Experimental results

- Dy: heat of fusion (measured) 2.68 kcal/mol
- Dy: heat of fusion (measured) 2.64 kcal/mol
- ReF6 (body-centred cubic): heat of fusion (measured) 1.107 kcal/mol
- Nd (β): heat of fusion (measured) 1.707 kcal/mol
- Mg2Pb: heat of fusion (measured) 9.3 kcal/mol
- NaBr: heat of fusion (measured) 6.2 kcal/mol
- ScCl3: heat of fusion (measured) 16.1 kcal/mol
- CaBr2: heat of fusion (measured) 6.86 kcal/mol
- Au (fcc): heat of fusion (measured) 3.03 kcal/mol
- O2 (solid): heat of fusion (measured) 0.106 kcal/mol
- K2S5: heat of fusion (measured) 6 kcal/mol
- H2S: heat of fusion (measured) 0.5676 kcal/mol
- FeCl3 (to liquid Fe2Cl6, per FeCl3): heat of fusion (measured) 10.3 kcal/mol
- Na2S2O3(H2O)5: heat of fusion (measured) 8.79 kcal/mol
- TaCl5: heat of fusion (measured) 9.95 kcal/mol
- Tl: heat of fusion (measured) 0.97 kcal/mol
- MgCl2: heat of fusion (measured) 10 kcal/mol
- H2S: heat of fusion (measured) 0.586 kcal/mol
- B2O3 (at 723 K): heat of fusion (measured) 5.87 kcal/mol
- Ne (fcc): heat of fusion (measured) 0.08 kcal/mol
- PbSO4 (C, I): heat of fusion (measured) 9.6 kcal/mol
- TlBr: heat of fusion (measured) 3.61 kcal/mol
- K2SO4: heat of fusion (measured) 8.48 kcal/mol
- Sn (crystal I): heat of fusion (measured) 1.69 kcal/mol